Measured properties

formula, source, microindentation hardness [kgf/mm²]
"Mo2C (β, hexagonal)", experimental, 1500
"NbC0.99 (Fm-3m, B1)", experimental, 2400
"NaCl (bulk value, large indentation depth)", experimental, 20
"TiC (film, deposited at 730 °C, 298 K)", experimental, 2960
"Ga2Se3 (F-43m, sphalerite, 20 g load)", experimental, 316
NbN0.96 (50 g load), experimental, 1400
"NbC0.42 (hexagonal, load 50 g)", experimental, 1890
NbB (load 50 g), experimental, 2200
TaB2 (hexagonal), experimental, 2500
"Y2O3 (film, evaporated deposit, deposited at 721 C, grain size 58 um, 298 K)", experimental, 502
"Ta2N (4.3% N, load 50 g)", experimental, 1220
UAl4 (60 g load), experimental, 364
HfC0.91 (load 50 g), experimental, 2590
HfSi2 (orthorhombic), experimental, 870
SiB6, experimental, 2300
"Ta2Si (I4/mcm, tetragonal)", experimental, 1350
NbSi2 (100 g load), experimental, 1050